FeSbS (at 1000 nm, gudmundite, mean over grains, unpolarised light, in air) | measured | reflectance 48.5 %
Co (at 9380 nm) | measured | reflectance 96.4 %
Ni (at 563.5 nm) | measured | reflectance 62 %
Cu (at 11000 nm) | measured | reflectance 98.4 %
Cu8Bi12S22 (C2/m, at 640 nm, hodrushite, R2, polished section) | measured | reflectance 43.7 %
PtSb0.73Bi0.27 (at 640 nm, stumpflite, R2, polished section) | measured | reflectance 68.5 %
FeAl2O4 (Fd-3m, at 650 nm, hercynite) | measured | reflectance 7.9 %
Au (at 700 nm) | measured | reflectance 93 %